compound, source, Vickers hardness [GPa]
"Co (polycrystal, sintered, 99.65% Co)", measured, 1.78
"Al2O3 (ceramic, purity >99.9%, HV500 load, 298 K)", measured, 19.3
VC, measured, 20.9
"SiC (ceramic, sintered, 1 kg load, 293 K)", measured, 32